Laboratory data

Q: What second-harmonic coefficient has been measured for PbNb4O11 (at 1064.2 nm, d24, relative to quartz d11)?
A: -5.42 pm/V.

Q: What second-harmonic coefficient has been measured for KNbO3 (at 1064 nm, d311 (d31))?
A: 9.4 pm/V.

Task: give the experimental result for Te (at 10600 nm, trigonal (32), d11).
Answer: second-harmonic coefficient 649 pm/V

Task: give the experimental result for CdS (at 1548 nm, d33).
Answer: second-harmonic coefficient 14.2 pm/V

Q: What second-harmonic coefficient has been measured for TeO2 (at 1064 nm, tetragonal, d14)?
A: 0.595 pm/V.

Task: give the experimental result for GaAs (d14).
Answer: second-harmonic coefficient 90.1 pm/V

Task: give the experimental result for GaP (d14, for mid-IR use).
Answer: second-harmonic coefficient 37 pm/V

Task: give the experimental result for LiB3O5 (d32).
Answer: second-harmonic coefficient 0.85 pm/V

Task: give the experimental result for GaAs (at 1060 nm, d14, derived from Raman efficiencies).
Answer: second-harmonic coefficient 140 pm/V

Task: give the experimental result for CsTiOAsO4 (at 1064 nm, d31, absolute value).
Answer: second-harmonic coefficient 2.1 pm/V

Task: give the experimental result for CuBr (F-43m, at 946 nm, zincblende, d14).
Answer: second-harmonic coefficient -6.53 pm/V

Task: give the experimental result for MgBaF4 (at 1064 nm, orthorhombic, d33).
Answer: second-harmonic coefficient 0.01 pm/V